## Al2CuLi (T1, precipitate phase in Al alloy)
Lab-measured results
bulk plasmon energy: 12.5 eV

## C (graphite, pi electron plasmon only)
Lab-measured results
bulk plasmon energy: 7 eV

## Si (amorphous)
Lab-measured results
bulk plasmon energy: 16.4 eV

## PbS
Lab-measured results
bulk plasmon energy: 15 eV

## Sn
Lab-measured results
bulk plasmon energy: 14.1 eV

## C (graphite, higher-energy (sigma) plasmon peak, approximate)
Lab-measured results
bulk plasmon energy: 27 eV

## Yb
Lab-measured results
bulk plasmon energy: 9.7 eV

## Co
Lab-measured results
bulk plasmon energy: 20.9 eV

## Mg
Lab-measured results
bulk plasmon energy: 10.35 eV

## C (Fd-3m, diamond)
Lab-measured results
bulk plasmon energy: 34 eV

## C (P63/mmc, graphite, π plasmon, from optical energy-loss function)
Lab-measured results
bulk plasmon energy: 7 eV

## InP
Lab-measured results
bulk plasmon energy: 14.8 eV

## Ag (volume plasmon, shifted by interband transitions)
Lab-measured results
bulk plasmon energy: 3.8 eV

## Ti3AlC2
Lab-measured results
bulk plasmon energy: 20 eV

## InAs
Lab-measured results
bulk plasmon energy: 13.8 eV

## MoS2 (all 18 valence electrons, q perpendicular to c, in the basal plane)
Lab-measured results
bulk plasmon energy: 23.4 eV